When Fe3Si (298 K) is measured, the heat capacity is 98.4 J/(mol K).
When As2Te3 (monoclinic, 298.15 K) is measured, the heat capacity is 127.9 J/(mol K).
Researchers measured Re (298 K) and found that its heat capacity is 25 J/(mol K).
Researchers measured BN (rhombohedral) and found that its heat capacity is 20.63 J/(mol K).
When Te (mean over 0-100 C, 273 to 373 K) is measured, the heat capacity is 26.8 J/(mol K).
Researchers measured Ir (Fm-3m, fcc, 273 K) and found that its heat capacity is 24.8 J/(mol K).
When Na2CO3(H2O)10 (298 K) is measured, the heat capacity is 550.32 J/(mol K).
Researchers measured Al2SiO4F2 (topaz, mean over range, 273 to 373 K) and found that its heat capacity is 161.5 J/(mol K).
Researchers measured Zn (labelled c_v in source, 293 K) and found that its heat capacity is 25.2 J/(mol K).
Researchers measured B(OH)3 (298.15 K) and found that its heat capacity is 86.06 J/(mol K).
Researchers measured Sb2O3 (Pccn, valentinite, 298 K) and found that its heat capacity is 101.4 J/(mol K).
When Hg2Cl2 (calomel, 298 K) is measured, the heat capacity is 101.6 J/(mol K).
When Ag (99.9% purity, 298 K) is measured, the heat capacity is 25.5 J/(mol K).
Researchers measured SrCl2 (286 to 371 K) and found that its heat capacity is 79.53 J/(mol K).
Researchers measured Se (mean over 0-100 °C, 273 to 373 K) and found that its heat capacity is 26.8 J/(mol K).
Researchers measured ZrB2 (298 K) and found that its heat capacity is 48.4 J/(mol K).
Researchers measured Ti (commercially pure, ASTM grade 1, 323 K) and found that its heat capacity is 25.3 J/(mol K).
When B2O3 (298 K) is measured, the heat capacity is 62.3 J/(mol K).
Researchers measured Si (300 K) and found that its heat capacity is 19.46 J/(mol K).
Researchers measured Fe2O3 (printed as molar C_V, 298 K) and found that its heat capacity is 104.2 J/(mol K).
Researchers measured Li (mean over 0-100 C, 273 to 373 K) and found that its heat capacity is 24.41 J/(mol K).
Researchers measured As (gray arsenic, 298 K) and found that its heat capacity is 24.64 J/(mol K).
When Tm (P63/mmc, hcp, 293 K) is measured, the heat capacity is 26.9 J/(mol K).
Researchers measured Ca (273 to 373 K) and found that its heat capacity is 26.3 J/(mol K).
When ZnCr2O4 (298 K) is measured, the heat capacity is 143.36 J/(mol K).
When Fe3O4 (magnetite, 298 K) is measured, the heat capacity is 150.7 J/(mol K).
When SiO2 (quartz, 298 K) is measured, the heat capacity is 43.2 J/(mol K).
Researchers measured Si3N4 (ceramic) and found that its heat capacity is 92.4 J/(mol K).
When PbI2 (298.15 K) is measured, the heat capacity is 77.573 J/(mol K).
Researchers measured GeSe2 (298.15 K) and found that its heat capacity is 71.2 J/(mol K).
When Zn (mean over 0 to 100 °C, 273 to 373 K) is measured, the heat capacity is 24.8 J/(mol K).
When Cu0.53Ni0.47 (300 K) is measured, the heat capacity is 23.6 J/(mol K).